formula & method & activation energy of diffusion [eV] \\
\hline
Fe (γ, for C) & experiment & 1.4717 \\
TiC0.67 (above anomalous change at 2080 C, for C, 2353 to 2993 K) & experiment & 4.7657 \\
Pt (fcc, self-diffusion, for Pt) & experiment & 2.96 \\
LaNi5H6.5 (for H, 330 to 375 K) & experiment & 0.42 \\
TiC0.970 (for C, 1723 to 2553 K) & experiment & 4.1326 \\
SiO2 (amorphous, film, for Na) & experiment & 0.66 \\
SiC (α, for Si, along c, 2273 to 2573 K) & experiment & 7.22 \\
Si (for Al) & experiment & 3.28 \\
Si (neutral and positive vacancy terms, for B) & experiment & 3.46 \\
Ge0.8Si0.2 (amorphous, film, structurally relaxed, for Ge, 671 to 709 K) & experiment & 2.06 \\
Ti (He-implanted thin foil, low He concentration, for He) & experiment & 1 \\
MgO (for Ge, 2123 to 2673 K) & experiment & 4 \\
InAs (for Te) & experiment & 1.3 \\
Si (amorphous, 1H isotope, for H) & experiment & 1.4 \\
Au (for Au, 1073 to 1273 K) & experiment & 1.9514 \\
KCl (Fm-3m, NaCl type, for K) & experiment & 2.1 \\